Reported measurements

Q: What spin-orbit splitting of the valence band has been measured for InAs (cubic)?
A: 380 meV.

Task: give the experimental result for GaN (P63mc, film, wurtzite, strain-free homoepitaxial layer, from exciton energies in quasi-cubic approximation).
Answer: spin-orbit splitting of the valence band 17.9 meV

Task: give the experimental result for CuBr.
Answer: spin-orbit splitting of the valence band 150 meV

Task: give the experimental result for CuCl (F-43m, zincblende, negative: Γ7 doublet above Γ8 quartet).
Answer: spin-orbit splitting of the valence band -63 meV

Task: give the experimental result for AlN (P63mc, film, wurtzite, epilayer on Al2O3).
Answer: spin-orbit splitting of the valence band 20 meV

Q: What spin-orbit splitting of the valence band has been measured for CuGaTe2?
A: 710 meV.